Measured properties

When Zr2Al3C4 (ceramic) is measured, the bulk modulus is 195 GPa. When C (cubic, 298 K) is measured, the bulk modulus is 442 GPa. When Al4.76Si1.24O9.62 (Pbam, mullite, isotropic average) is measured, the bulk modulus is 170 GPa. Researchers measured SrSO4 and found that its bulk modulus is 82 GPa. Researchers measured ZrC0.94 (isotropic average from single-crystal stiffnesses; given for ZrC0.94 to ZrC0.89, 298 K) and found that its bulk modulus is 221 GPa. When Ti3SiC2 is measured, the bulk modulus is 190 GPa. Researchers measured CuInTe2 (I-42d, chalcopyrite) and found that its bulk modulus is 45 GPa. When Mg0.91Fe0.09SiO3 (Pnma, bridgmanite, isothermal, K0' = 4) is measured, the bulk modulus is 259 GPa. Researchers measured Pt (Fm-3m, fcc, 300 K) and found that its bulk modulus is 283 GPa. Researchers measured Mg2SiO4 (forsterite, olivine, 296 K) and found that its bulk modulus is 135 GPa. When ScSb is measured, the bulk modulus is 58 GPa. Researchers measured Mg2SiO4 (isothermal, 1700 K) and found that its bulk modulus is 95 GPa. When Mg2SiO4 (Fd-3m, ringwoodite, anhydrous) is measured, the bulk modulus is 184 GPa. Researchers measured RbN3 and found that its bulk modulus is 24 GPa. When NiI2 (Birch-Murnaghan fit, 300 K) is measured, the bulk modulus is 28 GPa. When KAl3Si3O10(OH)2 (muscovite, adiabatic, Voigt-Reuss-Hill average, 298 K) is measured, the bulk modulus is 58 GPa.